Experimental results

Researchers measured La1.92Sr0.08CuO4 (film, single-crystal thin film) and found that its superconducting temperature is 12 K.

Researchers measured Ta10Mo5W30Re35Ru20C20 (β-Mn type) and found that its superconducting temperature is 5.34 K.

Researchers measured SrTiO3 (doping not stated; varies between samples) and found that its superconducting temperature is 0.33 K.

When La1.86Sr0.14CuO4 (approximate, weak-field limit (0.4 mT)) is measured, the superconducting temperature is 34 K.

Researchers measured Mo3Pt (Pm-3n, A15, composition may be off stoichiometry) and found that its superconducting temperature is 4.6 K.

Researchers measured Fe3Th7 (P63mc, D10_2) and found that its superconducting temperature is 1.86 K.

When Mo is measured, the superconducting temperature is 0.9 K.

When Bi0.10In0.90 (α) is measured, the superconducting temperature is 5.05 K.

Researchers measured Nb (film) and found that its superconducting temperature is 10.1 K.

When Ho1.2Mo6Se8 (Chevrel phase, upper end of transition width, zero pressure) is measured, the superconducting temperature is 6.1 K.

When YBa2Cu3O6.67 (underdoped, p = 0.12) is measured, the superconducting temperature is 65 K.

Researchers measured U0.984Lu0.016Be13 (polycrystal, broad transition) and found that its superconducting temperature is 0.25 K.